Experimental results

- Al2Si4O10(OH)2 (powder, pyrophyllite 2M, natural sample): monoclinic angle β (lab-measured) 100 °
- Ba6In2Ge2Te15 (monoclinic): monoclinic angle β (lab-measured) 92.469 °
- Na3AlSiTe4: monoclinic angle β (lab-measured) 107.4 °
- (K0.9Na0.05)2(Al1.05Fe0.93Li0.67)2(Al0.91Si3.09)2O20((OH)0.4F0.6)4 (zinnwaldite 1M): monoclinic angle β (lab-measured) 100.83 °
- Na5Al5Si19O48(H2O)12 (dachiardite): monoclinic angle β (lab-measured) 108 °
- Tl3P3O9 (P21/a setting): monoclinic angle β (lab-measured) 90.63 °
- YBr3(H2O)6 (monoclinic): monoclinic angle β (lab-measured) 93.44 °
- Cs3GaAs2: monoclinic angle β (lab-measured) 99.225 °